For LaFe4P12, the band gap is zero. For FeB, the band gap is zero.